Laboratory data

## Cd (hexagonal, isothermal, 293 K)
Measured results
elastic constant C13: 37.6 GPa

## Bi (R-3m, α-As type)
Measured results
elastic constant C13: 24.9 GPa

## ZrSiO4 (I41/amd, zircon, set ii of three)
Measured results
elastic constant C13: 154.2 GPa

## TeO2 (P41212, paratellurite)
Measured results
elastic constant C13: 23.9 GPa

## Pb5(SiO4)(VO4)2 (hexagonal, 293 K)
Measured results
elastic constant C13: 36 GPa

## Sb (298 K)
Measured results
elastic constant C13: 26.13 GPa

## Bi2Sr2CaCu2O8 (error above 10%, 298 K)
Measured results
elastic constant C13: 56 GPa

## ZnO (hexagonal)
Measured results
elastic constant C13: 105 GPa

## FeSO4(H2O)7 (monoclinic, monoclinic, unique axis along z)
Measured results
elastic constant C13: 20.8 GPa

## Zn (hexagonal)
Measured results
elastic constant C13: 55.37 GPa

## Cd (P63/mmc, hcp, 298 K)
Measured results
elastic constant C13: 38.3 GPa

## Al2O3 (trigonal, 300 K)
Measured results
elastic constant C13: 112.2 GPa

## NaAlSi3O8 (low albite, x2 parallel to b, x1 perpendicular to b and c)
Measured results
elastic constant C13: 30.8 GPa

## Na0.44Ca0.56Al1.56Si2.44O8 (plagioclase)
Measured results
elastic constant C13: 44.1 GPa

## Mg (P63/mmc, hcp)
Measured results
elastic constant C13: 21.7 GPa

## Co (P63/mmc, hcp, 73 K)
Measured results
elastic constant C13: 103 GPa

## Sc (P63/mmc, α, close-packed hexagonal, 300 K)
Measured results
elastic constant C13: 29.4 GPa

## PbTiO3
Measured results
elastic constant C13: 77 GPa

## Zr (P63/mmc, hcp, 298 K)
Measured results
elastic constant C13: 65.88 GPa

## Al2O3 (α)
Measured results
elastic constant C13: 110.9 GPa

## Hf (P63/mmc, hcp, contains 4.1 mass% Zr, 298 K)
Measured results
elastic constant C13: 66.1 GPa

## Mg0.84Fe0.16SiO3 (orthorhombic)
Measured results
elastic constant C13: 57.3 GPa

## Li2B4O7
Measured results
elastic constant C13: 30 GPa

## GaN (P63mc, wurtzite)
Measured results
elastic constant C13: 106 GPa